Measured properties

- Zr70Pd30 (amorphous): superconducting temperature (experimental) 2.5 K